Experimental results

NH4Cd(H2O)2(BP2O8)(H2O)0.72 (hexagonal) by measurement -> unit cell a = 9.7 Å, c = 16.03 Å
ThGeS (powder, tetragonal) by measurement -> unit cell a = 3.94 Å
MgSr (Pm-3m, CsCl type) by measurement -> unit cell a = 3.91 Å
Cr2F5 (monoclinic, 298 K) by measurement -> unit cell a = 7.77 Å